Laboratory data

Q: What Young's modulus has been measured for Si3N4 (approximate)?
A: 310 GPa.

Q: What Young's modulus has been measured for Au (fcc, as cast)?
A: 74.14 GPa.